Experimental results

compound, source, Curie-Weiss temperature [K]
"Ti2FeRu4RhB2 (P4/mbm, fit above 250 K)", experimental, 175
"Dy5Ge2Si2 (Pnma, orthorhombic)", experimental, 38
Mn0.56Rh0.44, experimental, 293
Dy (hcp), experimental, 151
"HgCr2S4 (Fd-3m, spinel)", experimental, 137
"Na2Nd2Pb6(PO4)6Cl2 (P63/m, powder, apatite, Curie-Weiss fit above 140 K, mostly crystal-field effect)", experimental, -35.3
"RbO2 (I4/mmm, CaC2 type, room-temperature phase)", experimental, -12
U0.95Gd0.05Al2, experimental, 0
CePdSb, experimental, 10
"LaCrO3 (very approximate, Curie-Weiss law poorly obeyed)", experimental, -600
NdRh4B4 (CeCo4B4 type), experimental, -6.2
PtMnSn, experimental, 350